Measured properties

Measurements on Mg2Al4Si5O18 (cordierite, orthorhombic) yield a static permittivity of 5.
Measurements on GaAs (cubic) yield a static permittivity of 13.
Measurements on InSb (F-43m, zincblende) yield a static permittivity of 16.8.
Measurements on Mg3(VO4)2 (Cmce, ceramic, orthorhombic, at microwave frequency) yield a static permittivity of 9.1.
By experiment, one obtains for Pb0.99La0.01(Zr0.53Ti0.47)0.9975O3 (ceramic, from capacitance of stressed, partly reduced wafer) a static permittivity of 1200.
By experiment, one obtains for LiBr a static permittivity of 13.33.
Measurements on CaTiO3 (ceramic, at microwave frequencies) yield a static permittivity of 175.
Measurements on YTi0.5W0.5O4 (ceramic, at microwave frequency) yield a static permittivity of 19.3.
By experiment, one obtains for BaCO3 (witherite, at about 100 MHz, along b) a static permittivity of 7.38.
Measurements on SiO2 (at 30 MHz, one of two values, 293 K) yield a static permittivity of 4.27.
Measurements on LiNbO3 (constant strain, in the basal plane) yield a static permittivity of 43.
Measurements on PbMg0.25Mn0.25Nb0.5O3 (ceramic, cubic perovskite, approximate value, 473 K) yield a static permittivity of 1490.
Measurements on Ba0.5Sr0.5TiO3 (film, 600 nm sol-gel film on LAO, 293 K) yield a static permittivity of 2934.
Measurements on PbS (cubic) yield a static permittivity of 202.
Measurements on (NH4)2SO4 (along b, 298 K) yield a static permittivity of 9.
By experiment, one obtains for Be3Al2Si6O18 (beryl, shortest charging time, along c) a static permittivity of 6.24.